Reported measurements

Experiment gives CdTe (zincblende and wurtzite not distinguished, 300 K) an electron mass of 0.096 m_e. Experiments find that HgTe has an electron mass of 0.033 m_e. Experiments find that Si (conductivity (harmonic average) mass) has an electron mass of 0.26 m_e. Experiment gives ZnSe (cubic (Td)) an electron mass of 0.15 m_e. Experiment gives InSb (6.4e+17 carriers per cm³, n-type, degenerate, average over wavelengths and fields) an electron mass of 0.029 m_e. Experiments find that CdSb (orthorhombic, longitudinal) has an electron mass of 0.14 m_e. Experiment gives Si (band curvature mass, one valley, transverse, 298 K) an electron mass of 0.19 m_e. Experiments find that GaAs (F-43m, sphalerite, density-of-states, 0 K) has an electron mass of 0.067 m_e. Experiments find that HgS0.1Se0.9 (n-type, 4 to 6e17 cm-3 at 77 K) has an electron mass of 0.0085 m_e. Experiment gives Pb0.94Mn0.06Te (Fm-3m, 5e+19 carriers per cm³, NaCl type, conductivity mass, n-type) an electron mass of 0.097 m_e. Experiment gives ZnO (bare mass, polaron effect removed) an electron mass of 0.25 m_e. Experiments find that PbSe (Fm-3m, NaCl type, density-of-states, 300 K) has an electron mass of 0.3 m_e. Experiments find that CuInSe2 (approximate) has an electron mass of 0.09 m_e. Experiment gives GaN (F-43m, zincblende) an electron mass of 0.16 m_e. Experiment gives GaAs (averaged effective mass) an electron mass of 0.068 m_e. Experiment gives Ge (averaged mass of a single valley) an electron mass of 0.22 m_e.